Measured properties

Q: What Curie temperature has been measured for Ho2Co7B3?
A: 350 K.

Task: give the experimental result for (MnNiSi)0.7(Fe2Ge)0.3.
Answer: Curie temperature 417 K

Task: give the experimental result for GdFe10Mn2 (I4/mmm, ThMn12 type).
Answer: Curie temperature 445 K

Q: What Curie temperature has been measured for HgCr2Se4 (Fd-3m, powder, normal spinel)?
A: 108 K.

Q: What Curie temperature has been measured for Eu2In (first-order transition)?
A: 58 K.

Task: give the experimental result for Co2ZrSn.
Answer: Curie temperature 444 K

Q: What Curie temperature has been measured for NdFe4Sb12 (polycrystal, about 28% Nd deficiency)?
A: 16.5 K.

Task: give the experimental result for EuFe2(As0.7P0.3)2 (Eu sublattice ordering).
Answer: Curie temperature 20 K